Researchers measured WSi2 (tetragonal) and found that its density is 9.8 g/cm³.
Researchers measured CaSb4O4(SO4)2(OH)2(H2O)2 (C2/c, peretaite, from X-ray cell) and found that its density is 4.1 g/cm³.